composition	volume thermal expansion coefficient (lab-measured) [10⁻⁶/K]
Al2O3 (R-3c, corundum, assessed fit to data, 500 K)	23
RbBr (mean over range, 89 to 194 K)	97
Al0.2Ga0.8PO4 (C2221, low cristobalite, orthorhombic, mean below transition to cubic phase)	65.6
SmBa2Cu3O6.9 (powder, 182 to 293 K)	30.2
Ca3Fe2(SiO4)3 (garnet (andradite), 293 K)	21
H2O (ice, near the melting point, not room temperature)	165
CaO (lime, 298 K)	28.1
Cu (298 K)	49.8